Reported measurements

Experiment gives Be98.32Ni1.68 (polycrystal, for Ni, 1173 to 1373 K) an activation energy of diffusion of 247 kJ/mol.

Experiments find that Ag (polycrystal, for Ga, 873 to 1213 K) has an activation energy of diffusion of 162.9 kJ/mol.

Experiment gives Pu (ε (bcc), for Pu) an activation energy of diffusion of 65.7 kJ/mol.

Experiments find that Fe (γ, for Mn) has an activation energy of diffusion of 276 kJ/mol.